Measured properties

## NH4H2PO4 (tetragonal, along c, 298 K)
Experimental results
linear thermal expansion coefficient: 2.5 10⁻⁶/K

## MgO (293 K)
Experimental results
linear thermal expansion coefficient: 10.3 10⁻⁶/K

## Zn (along c, 100 K)
Experimental results
linear thermal expansion coefficient: 65.4 10⁻⁶/K

## Ni (99.94% pure, mean over range, 298 to 373 K)
Experimental results
linear thermal expansion coefficient: 13.3 10⁻⁶/K

## SiO2 (α-quartz, along c, 273 to 691 K)
Experimental results
linear thermal expansion coefficient: 10.5 10⁻⁶/K

## Yb (500 K)
Experimental results
linear thermal expansion coefficient: 26.5 10⁻⁶/K

## TiC (film, CVD coating)
Experimental results
linear thermal expansion coefficient: 7.6 10⁻⁶/K

## FeF2 (tetragonal, along c, 298 K)
Experimental results
linear thermal expansion coefficient: -0.3 10⁻⁶/K

## BeO (ceramic, 99.5% BeO, specific gravity 2.88, 298 to 973 K)
Experimental results
linear thermal expansion coefficient: 7.8 10⁻⁶/K

## Na0.59K0.41AlSiO4 (nepheline, along c, 300 K)
Experimental results
linear thermal expansion coefficient: 19.8 10⁻⁶/K

## InP (550 K)
Experimental results
linear thermal expansion coefficient: 4.5 10⁻⁶/K

## Si (298 to 673 K)
Experimental results
linear thermal expansion coefficient: 3.6 10⁻⁶/K